Task: give the experimental result for ZrF4 (β, monoclinic, 298.15 K).
Answer: formation enthalpy -456.8 kcal/mol

Task: give the experimental result for CuMoO4 (298 K).
Answer: formation enthalpy -225 kcal/mol

Task: give the experimental result for Pb2V2O7 (powder, from the elements, 298.15 K).
Answer: formation enthalpy -509.9 kcal/mol

Q: What formation enthalpy has been measured for WSi2 (298 K)?
A: -22 kcal/mol.

Task: give the experimental result for Zn(NO3)2(H2O)6 (298 K).
Answer: formation enthalpy -550.92 kcal/mol

Task: give the experimental result for BeCl2 (α (orthorhombic), 298.15 K).
Answer: formation enthalpy -117.3 kcal/mol

Task: give the experimental result for NH4Cl (solid, 298 K).
Answer: formation enthalpy -75.2 kcal/mol

Q: What formation enthalpy has been measured for USi2 (298 K)?
A: -30.6 kcal/mol.

Task: give the experimental result for CsBr (Pm-3m, CsCl structure, 298 K).
Answer: formation enthalpy -97.7 kcal/mol

Task: give the experimental result for Sn(OH)2.
Answer: formation enthalpy -136.1 kcal/mol

Q: What formation enthalpy has been measured for Au(OH)3 (precipitated, 298.15 K)?
A: -101.5 kcal/mol.

Q: What formation enthalpy has been measured for Cs2SeO4 (298 K)?
A: -272.34 kcal/mol.

Q: What formation enthalpy has been measured for ZrC (298 K)?
A: -44.1 kcal/mol.

Q: What formation enthalpy has been measured for RaSO4 (298 K)?
A: -352 kcal/mol.

Q: What formation enthalpy has been measured for LiBr (Fm-3m, NaCl structure, 298 K)?
A: -83.7 kcal/mol.

Task: give the experimental result for K2S4O6 (monoclinic).
Answer: formation enthalpy -422 kcal/mol